Laboratory data

Measurements on Ba0.6K0.4Fe2As2 yield a superconducting temperature of 38 K. By experiment, one obtains for Cd (hcp) a superconducting temperature of 0.519 K. Measurements on Bi1.7Pb0.2In0.1Sr2Ca2Cu3O10 yield a superconducting temperature of 95 K. Measurements on AgLu (Pm-3m, B2 (CsCl type)) yield a superconducting temperature of 0.33 K.